- W (for Re, 2110 to 2900 K): activation energy of diffusion (experimental) 597 kJ/mol
- UO2 (polycrystal, for O, 1053 to 1523 K): activation energy of diffusion (experimental) 247.9 kJ/mol
- Al (0.5 at.% Si, for Si, 740 to 870 K): activation energy of diffusion (experimental) 128 kJ/mol
- Mo0.2Ni0.8 (polycrystal, for Ni, 1223 to 1573 K): activation energy of diffusion (experimental) 204.3 kJ/mol
- Cu (fcc, for Zn): activation energy of diffusion (experimental) 190.61 kJ/mol
- V0.005Zr0.995 (polycrystal, for Zr, 1166 to 1480 K): activation energy of diffusion (experimental) 109.02 kJ/mol
- Al (lattice self-diffusion, for Al): activation energy of diffusion (experimental) 143.4 kJ/mol
- Pd (Einstein coefficient in beta hydride phase, extrapolated to zero hydrogen content and pressure, for D, 208 to 338 K): activation energy of diffusion (experimental) 25.9 kJ/mol
- NaI (for Tl, 670 to 910 K): activation energy of diffusion (experimental) 113 kJ/mol
- Fe0.547Ni0.453 (polycrystal, for W): activation energy of diffusion (experimental) 320.5 kJ/mol
- U (γ, chemical diffusion, solid solution, for Sr, 1073 to 1273 K): activation energy of diffusion (experimental) 196.8 kJ/mol
- Fe (α, for C): activation energy of diffusion (experimental) 85.4 kJ/mol